Measured properties

compound	refractive index (experimental)
K2ZrSi6O15 (at 589 nm, dalyite, least principal value)	1.575
Al (at 632.8 nm, bulk)	1.62
LiNbO3 (at 589 nm, middle principal value)	2.286
SrSO4 (celestite, mean of principal indices)	1.62
CaCO3 (R-3c, calcite, approximate)	1.6
ZnO (at 600 nm, α, in the basal plane, 298 K)	1.9985
GeO2 (amorphous, at 10600 nm)	0.6
CdTe (at 5000 nm)	2.67
Y2O3 (at 589 nm, cation coordination 6, mean if anisotropic)	1.915
NH4H2AsO4 (approximate, in the basal plane)	1.58
Na2SO4 (orthorhombic)	1.484
HNaNH4PO4(H2O)4 (at 589 nm, middle principal value)	1.442